Laboratory data

Experiment gives Rb (Im-3m, bcc, for Rb) an activation energy of diffusion of 39 kJ/mol.
Experiment gives Ti (α, for Fe, in the basal plane, 877 to 1136 K) an activation energy of diffusion of 112 kJ/mol.
Experiments find that Zr (α, best mean over whole range, solid solution, for O, 563 to 1773 K) has an activation energy of diffusion of 202 kJ/mol.
Experiment gives Cr0.236Ni0.764 (polycrystal, for Fe, 1286 to 1536 K) an activation energy of diffusion of 300 kJ/mol.
Experiment gives UO2 (for Xe, 873 to 1573 K) an activation energy of diffusion of 164 kJ/mol.
Experiment gives Tl (beta, for Tl, 513 to 573 K) an activation energy of diffusion of 80 kJ/mol.
Experiment gives Al0.98Ag0.02 (chemical interdiffusion coefficient, for Ag, 773 to 868 K) an activation energy of diffusion of 129 kJ/mol.
Experiment gives Be (polycrystal, at 0.05 wt% Fe, for Fe, 1073 to 1373 K) an activation energy of diffusion of 222 kJ/mol.
Experiments find that Ti (polycrystal, β, second term (Q2) of two-exponential fit, for Fe, 1193 to 1923 K) has an activation energy of diffusion of 132 kJ/mol.
Experiments find that Pd (for Pd) has an activation energy of diffusion of 274 kJ/mol.
Experiments find that Ti (β, for H, 1173 to 1473 K) has an activation energy of diffusion of 36 kJ/mol.
Experiment gives Al0.1992Ni0.7495Ti0.0513 (for Ni, 1173 to 1573 K) an activation energy of diffusion of 263 kJ/mol.
Experiments find that NaCl (for Pb, 600 to 800 K) has an activation energy of diffusion of 94 kJ/mol.
Experiment gives Fe0.8V0.2 (α, chemical interdiffusion, for V, 1223 to 1523 K) an activation energy of diffusion of 221 kJ/mol.
Experiment gives W (for H, 1103 to 2493 K) an activation energy of diffusion of 38 kJ/mol.
Experiment gives Ag (for O, 680 to 1140 K) an activation energy of diffusion of 46 kJ/mol.
Experiments find that GaAs (for S, 1100 to 1500 K) has an activation energy of diffusion of 251 kJ/mol.
Experiments find that V0.98Zr0.02 (polycrystal, for Zr, 1578 to 1888 K) has an activation energy of diffusion of 381 kJ/mol.
Experiment gives SiO2 (amorphous, vitreous, molecular diffusion, for D = D0 T exp(-Q/RT), for He) an activation energy of diffusion of 20 kJ/mol.
Experiment gives UO2 (uraninite, nominally dry, for O) an activation energy of diffusion of 237 kJ/mol.
Experiments find that Fe0.4Pd0.6 (polycrystal, for Fe, 1373 to 1523 K) has an activation energy of diffusion of 259 kJ/mol.
Experiments find that W (for Mo) has an activation energy of diffusion of 460 kJ/mol.
Experiments find that Ce (polycrystal, δ, for La, 998 to 1048 K) has an activation energy of diffusion of 103 kJ/mol.
Experiment gives FeO1.087 (for Fe, 963 to 1283 K) an activation energy of diffusion of 126 kJ/mol.
Experiment gives Ta (combined data from several sources, for N, 483 to 1673 K) an activation energy of diffusion of 158 kJ/mol.
Experiments find that Cr (for Fe, 1253 to 1693 K) has an activation energy of diffusion of 332 kJ/mol.
Experiments find that Fe0.8025Cr0.1975 (polycrystal, α, ferromagnetic, for Fe, 848 to 919 K) has an activation energy of diffusion of 217 kJ/mol.
Experiment gives W (second of two exponential terms, for W, 1705 to 3409 K) an activation energy of diffusion of 666 kJ/mol.
Experiment gives Ta (for Nb, 1194 to 2757 K) an activation energy of diffusion of 413 kJ/mol.
Experiment gives Ti (polycrystal, β, second term (Q2) of two-exponential fit, for Ni, 1203 to 1923 K) an activation energy of diffusion of 124 kJ/mol.
Experiment gives Ca2MgSi2O7 (åkermanite, in N2, for Fe, along c, 1373 to 1573 K) an activation energy of diffusion of 230 kJ/mol.
Experiments find that CuFeS2 (chalcopyrite, natural mineral, for Cu) has an activation energy of diffusion of 51 kJ/mol.